compound & method & band gap [eV] \\
\hline
In0.13Ga0.87As0.74P0.26 (LPE layer on GaAs) & experiment & 1.6 \\
Ti2O3 (R-3c, corundum, approximate, low-temperature insulating phase) & experiment & 0.1 \\